Experimental results

formula	refractive index (experimental)
SiO2 (at 1256 nm, quartz, in the basal plane, 291 K)	1.5316
MgCO3(H2O)3 (Pmmm, at 589 nm, orthorhombic, greatest principal value)	1.526
SiC (at 589 nm, carborundum (uniaxial), along c)	2.69
KAl3Si3O10(OH)2 (at 589 nm, muscovite, middle principal value)	1.599
As40S30Se30 (amorphous, film, at 632.8 nm, after halogen lamp exposure)	2.82
(NH4)2Ca(SO4)2(H2O) (at 589 nm, least principal value)	1.518
SiO2 (amorphous, at 644 nm, fused silica)	1.457
ZnSe (approximate, infrared)	2.44
LiAl(SiO3)2 (at 589 nm, spodumene, single value)	1.67
SiO2 (at 200.06 nm, quartz, along c, 291 K)	1.6623
CaTiSiO5 (at 589 nm, sphene, least principal value)	1.91
K2C2O6 (middle principal value)	1.436
CaAl2Si2O8 (anorthite, average over directions, visible)	1.585
KCl	1.51
SrSO4 (Pnma, at 589 nm, celestite, least principal value)	1.622
Rb2Co(SO4)2(H2O)6 (at 589 nm, greatest principal value, 298 K)	1.5014
InP (F-43m, zincblende)	3.29
AlAs (at 870 nm)	2.98
Ca3Fe2Si3O12 (at 589 nm, andradite garnet (demantoid))	1.888
ZnS (ceramic, at 1060 nm, optical ceramic grade PO-2, 293 K)	2.2881
ZnS (at 360 nm, hexagonal, in the basal plane)	2.705
Al2Si2O5(OH)4 (at 589 nm, dickite, greatest principal value)	1.566
LiTaO3 (at 632.8 nm, near-stoichiometric Li/Ta=0.992, along c)	2.1762
Al2O3 (at 83.5 nm)	1.06
K2Zn(CN)4 (at 535 nm)	1.417
LaF3 (film, at 2000 nm, heated substrate)	1.57
InAs (F-43m, zincblende, at photon energy near the band gap, 300 K)	3.52
Fe2TiO5 (Cmcm, at 671 nm, pseudobrookite, middle principal value)	2.39
CoSO4(H2O)7 (monoclinic)	1.477
Ba(ClO3)2(H2O) (monoclinic, single value)	1.577
LiOH	1.464
KTa0.65Nb0.35O3 (at 633 nm, tetragonal 4mm, in the basal plane)	2.318